compound & method & thermal conductivity [W/(m K)] \\
\hline
V (600 K) & experiment & 33.4 \\
Cr (293 K) & experiment & 88.6 \\
Al2O3 (sapphire, 173 K) & experiment & 82 \\
YLiF4 (I41/a, tetragonal, undoped, 300 K) & experiment & 6.3 \\
Ge (1e+14 carriers per cm³, Cu-doped, 194 K) & experiment & 90 \\
Si0.8Ge0.2 (polycrystal, 2.2e+20 carriers per cm³, lattice part, n-type P-doped, grain size 1-10 um, 298 K) & experiment & 3.8 \\
NaAlSi3O8 (albite) & experiment & 1.96 \\
Mg (P63/mmc, 500 K) & experiment & 151 \\